Laboratory data

composition	hyperfine field (lab-measured) [kOe]
Co0.08Pd0.92 (at 57Fe probe nuclei, for Fe, 88 K)	330